Measured properties

SiC (high purity, highest reported value, 298 K) by measurement -> thermal conductivity 490 W/(m K)